Laboratory data

As measured, NaBr (Fm-3m, at 656 nm, rock-salt) is found to have a refractive index of 1.6355.
As measured, AgBr (at 589 nm) is found to have a refractive index of 2.2536.
As measured, Be3Al2Si6O18 (P6/mcc, at 589 nm, beryl, natural emerald, Muzo, Colombia, mean, along c) is found to have a refractive index of 1.57.
Ge (film, within transparency range) was studied experimentally, and its refractive index equals 4.05.
CeAl3(AsO4)2(OH)6 (R-3m, at 589 nm, arsenoflorencite-(Ce), natural sample, some La and Nd on Ce site, along c) was studied experimentally, and its refractive index equals 1.745.
As measured, SrSO4 (at 589 nm, celestine, least principal value, 803 K) is found to have a refractive index of 1.6133.
MgAl2O4 (Fd-3m, at 589 nm, spinel, red Verneuil-grown synthetic gem, near-stoichiometric) was studied experimentally, and its refractive index equals 1.72.
As measured, Al2O3 (at 488 nm, ruby, in the basal plane) is found to have a refractive index of 1.776.
KAlSi3O8 (at 589 nm, amazonite (triclinic), greatest principal value) was studied experimentally, and its refractive index equals 1.53.
LiIO3 (at 633 nm, hexagonal) was studied experimentally, and its refractive index equals 1.883.
As measured, CaMg(CO3)2 (R-3, at 589 nm, dolomite, along c) is found to have a refractive index of 1.506.
Fe6S4O21(H2O)9 (at 589 nm, borgstroemite, single tabulated value) was studied experimentally, and its refractive index equals 1.816.